Laboratory data

Dy (hcp, 293 K) by measurement -> density 8.55 g/cm³
BaRh2Ge4S6 (orthorhombic, calculated from X-ray cell) by measurement -> density 5.36 g/cm³
Pb13CuSb7S24 (Pmn21, directly measured on mineral) by measurement -> density 6.36 g/cm³
Se (P3121, trigonal (metallic form)) by measurement -> density 4.7924 g/cm³